## HoB12 (293 to 623 K)
Experimental results
linear thermal expansion coefficient: 3 10⁻⁶/K